Measured properties

## Te
Lab-measured results
Debye temperature: 153.15 K

## CsCl (Pm-3m, CsCl type, calorimetric)
Lab-measured results
Debye temperature: 174 K

## Rb (at T about half the Debye temperature, calorimetric)
Lab-measured results
Debye temperature: 60 K

## ScB2 (low temperature, acoustic modes only convention, calorimetric)
Lab-measured results
Debye temperature: 550 K

## SiC (53 to 73 K)
Lab-measured results
Debye temperature: 913 K

## NbN0.908 (47.6 at.% N, nitrided powder, calorimetric)
Lab-measured results
Debye temperature: 307 K

## Pb (from specific heat at higher temperatures, calorimetric)
Lab-measured results
Debye temperature: 88 K

## In (fct, 298 K)
Lab-measured results
Debye temperature: 129 K

## Au (from measured elastic constants extrapolated from 4.2 K to 0 K, elastic, 0 K)
Lab-measured results
Debye temperature: 162 K

## Si3N4 (amorphous)
Lab-measured results
Debye temperature: 985 K

## Fe (fit at T near theta/2, calorimetric)
Lab-measured results
Debye temperature: 460 K

## Ni (low-temperature value, T < theta/100, calorimetric)
Lab-measured results
Debye temperature: 440 K

## KCl (calorimetric)
Lab-measured results
Debye temperature: 230 K

## LiF (elastic)
Lab-measured results
Debye temperature: 734.1 K

## Mg2SiO4 (Fd-3m, spinel, from room-temperature mean sound velocity, elastic)
Lab-measured results
Debye temperature: 904 K

## Tl2Ba2CaCu2O8
Lab-measured results
Debye temperature: 254 K

## Cu (at T about half the Debye temperature, calorimetric)
Lab-measured results
Debye temperature: 310 K

## Cu (calculated from measured single-crystal elastic constants, elastic)
Lab-measured results
Debye temperature: 342 K

## TlBr (Pm-3m)
Lab-measured results
Debye temperature: 116 K

## Cr (Debye fit where heat capacity is half the Dulong-Petit value, calorimetric)
Lab-measured results
Debye temperature: 460 K

## Nb0.6Mo0.4 (bcc)
Lab-measured results
Debye temperature: 371 K

## Ag (from the -2 moment of the phonon spectrum (Debye-Waller type))
Lab-measured results
Debye temperature: 211 K

## Ca (Debye fit near T/theta = 0.3, calorimetric)
Lab-measured results
Debye temperature: 230 K

## K (at T about half the Debye temperature, calorimetric)
Lab-measured results
Debye temperature: 100 K

## Be (fitted where Cm = half of 3R, calorimetric)
Lab-measured results
Debye temperature: 1000 K

## Dy (from heat capacity at T near half the Debye temperature, calorimetric)
Lab-measured results
Debye temperature: 155 K

## K (low-temperature limit, T to 0 K, calorimetric)
Lab-measured results
Debye temperature: 89.4 K

## Sr (approximate value)
Lab-measured results
Debye temperature: 140 K

## In (low-temperature limit where available, calorimetric)
Lab-measured results
Debye temperature: 111 K

## Cr (fitted to heat capacity near half the Dulong-Petit value, calorimetric)
Lab-measured results
Debye temperature: 460 K

## Al2O3 (elastic, 1300 K)
Lab-measured results
Debye temperature: 963 K

## Cu (low-temperature limit, calorimetric, 0 K)
Lab-measured results
Debye temperature: 345 K